Laboratory data

Q: What linear thermal expansion coefficient has been measured for SiC (polycrystal, approximate mean value, 298 to 1273 K)?
A: 4.5 10⁻⁶/K.

Q: What linear thermal expansion coefficient has been measured for ZrScW2PO12 (polycrystal, orthorhombic, Pnca setting, along b, 303 to 873 K)?
A: 1.4 10⁻⁶/K.